Experimental results

- Gd2(MoO4)3 (d32): second-harmonic coefficient (experimental) 2.3 pm/V
- LiTaO3 (at 1064 nm, d31): second-harmonic coefficient (experimental) -1 pm/V
- LiGaS2 (d24, for mid-IR use): second-harmonic coefficient (experimental) 5.2 pm/V
- SiO2 (at 633 nm, quartz, d11): second-harmonic coefficient (experimental) 0.32 pm/V
- Ba2NaNb5O15 (d31): second-harmonic coefficient (experimental) -14.66 pm/V
- AgGaSe2 (d36 (= d14 = d25)): second-harmonic coefficient (experimental) 40 pm/V
- KNbO3 (at 1064 nm, d24, sign uncertain): second-harmonic coefficient (experimental) 11.9 pm/V
- KNbO3 (at 1064 nm, orthorhombic, d31): second-harmonic coefficient (experimental) 10.8 pm/V
- NaNO2 (at 1064 nm, orthorhombic, d32): second-harmonic coefficient (experimental) 1.89 pm/V
- PbTiO3 (at 1064 nm, d33): second-harmonic coefficient (experimental) 7.5 pm/V
- GaSe (at 10600 nm, d22): second-harmonic coefficient (experimental) 54 pm/V
- LiNbO3 (at 1064 nm, d22, Li/Nb = 0.852, relative to quartz d11): second-harmonic coefficient (experimental) 2.13 pm/V
- CdS (at 1064 nm, d15): second-harmonic coefficient (experimental) 10.7 pm/V
- LiInS2 (d24): second-harmonic coefficient (experimental) 5.9 pm/V
- HIO3 (at 1064 nm, α, d14, relative to d11 of quartz): second-harmonic coefficient (experimental) 6 pm/V
- Ag3SbS3 (at 10600 nm, d22): second-harmonic coefficient (experimental) 9.22 pm/V
- LiNbO3 (3m, d33, 5 mol% Mg-doped, near-stoichiometric, fundamental 1064 nm where available): second-harmonic coefficient (experimental) -30 pm/V
- LiNbO3 (at 1064 nm, d33, relative to quartz d11 = 0.3 pm/V): second-harmonic coefficient (experimental) 25.2 pm/V
- NH4H2PO4 (at 1060 nm, d36): second-harmonic coefficient (experimental) 0.57 pm/V
- ZnS (at 1064 nm, α (hexagonal), d31): second-harmonic coefficient (experimental) -7.6 pm/V
- Ba2NaNb5O15 (d24): second-harmonic coefficient (experimental) -15 pm/V
- LiB3O5 (d33): second-harmonic coefficient (experimental) 0.05 pm/V
- InPS4 (at 1064 nm, tetragonal, d36): second-harmonic coefficient (experimental) 20.1 pm/V
- K3Li2Nb5O15 (at 1064.2 nm, tetragonal, d33): second-harmonic coefficient (experimental) 12.7 pm/V